Measured properties

Researchers measured Mn3Cu0.3Ge0.7N (antiperovskite, approximate PDF peak position, for Mn-N, 300 K) and found that its bond length is 1.9 Å. When NdBa2Cu3O6.85 (Pmmm, orthorhombic, Ba-O(4), O site partially occupied, for Ba-O) is measured, the bond length is 2.906 Å. Researchers measured Fe (Fm-3m, fcc, high-temperature allotrope, for Fe-Fe) and found that its bond length is 2.58 Å. Researchers measured Hg (α (rhombohedral), for Hg-Hg) and found that its bond length is 3 Å. When In (face-centred tetragonal, for In-In, 293 K) is measured, the bond length is 3.25 Å. When NaAlSi2O6 (C2/c, jadeite, mean distance, eight-coordinated Na, for Na-O, 300 K) is measured, the bond length is 2.47 Å. When P4S7 (for P-P) is measured, the bond length is 2.35 Å. When La2CuO4 (in-plane, approximate, for Cu-O) is measured, the bond length is 1.89 Å.